Measurements on YB4 (ceramic, 300 K) yield a thermal conductivity of 29 W/(m K).
Measurements on Ag (Fm-3m, fcc) yield a thermal conductivity of 425 W/(m K).
Measurements on SiC (6H, high purity, in the basal plane, 200 K) yield a thermal conductivity of 900 W/(m K).
By experiment, one obtains for B (373 K) a thermal conductivity of 19 W/(m K).
By experiment, one obtains for BeO (1373 K) a thermal conductivity of 18 W/(m K).
By experiment, one obtains for U (293 K) a thermal conductivity of 30 W/(m K).
By experiment, one obtains for SiO2 (amorphous, 366 K) a thermal conductivity of 1.4 W/(m K).
Measurements on Cu2SnS3 (polycrystal, 298 K) yield a thermal conductivity of 2.8 W/(m K).
By experiment, one obtains for MoSi2 (ceramic, 0-10% porosity, 1273 K) a thermal conductivity of 13 W/(m K).
By experiment, one obtains for Dy2Zr2O7 (Fm-3m, ceramic, fluorite, corrected for 2-5% porosity, 673 K) a thermal conductivity of 1.4 W/(m K).
Measurements on BeAl2O4 yield a thermal conductivity of 23 W/(m K).
By experiment, one obtains for ZnGeP2 (chalcopyrite, along c) a thermal conductivity of 36 W/(m K).
Measurements on Cs (solid state, 298 K) yield a thermal conductivity of 36 W/(m K).
Measurements on SnS (undoped, total, along c, 873 K) yield a thermal conductivity of 0.82 W/(m K).
By experiment, one obtains for Be (polycrystal, grade O-30H, contains minor BeO) a thermal conductivity of 215 W/(m K).
Measurements on Mg (99.6% pure, 373.15 K) yield a thermal conductivity of 140 W/(m K).